Values from experiment

formula & method & Vickers hardness [kgf/mm²] \\
\hline
RuS2 (Pa-3, laurite (pyrite type), 100 g load, natural mineral) & experiment & 1650 \\
Ni0.822W0.178 (film, nanocrystalline, as electrodeposited) & experiment & 602 \\